[lab-measured] Al2O3 (film, laser CVD film deposited at 350 C): refractive index = 1.63
[lab-measured] Be3Al2Si6O18 (at 643 nm, beryl, colourless, in the basal plane, 293 K): refractive index = 1.5718
[lab-measured] KNbO3 (orthorhombic perovskite (mm2), along a): refractive index = 2.333
[lab-measured] NH4H2PO4 (greatest principal value): refractive index = 1.51